Measured properties

composition & method & resistivity [μΩ cm] \\
\hline
Fe (conductivity) & experiment & 9.9 \\
Ce (900 K) & experiment & 112 \\
Fe3O4 (conductivity, above Verwey transition, 298 K) & experiment & 4000 \\
Ag (cubic, 293 K) & experiment & 1.58 \\
Au (film, 100 nm thick film, large residual part, 300 K) & experiment & 5.5 \\
TiSi2 (film, co-sputtered alloy film) & experiment & 25 \\
Re & experiment & 19.6 \\
YB4 (tetragonal) & experiment & 29 \\